Laboratory data

- Si (amorphous, film, at 632.8 nm): extinction coefficient (experimental) 0.192
- TiO2 (film, at 515 nm, evaporated from TiO, oxygen not ionized, absorption only): extinction coefficient (experimental) 0.00075
- Al (film, at 220 nm, evaporated): extinction coefficient (experimental) 2.35
- InSb (at 400 nm): extinction coefficient (experimental) 1.9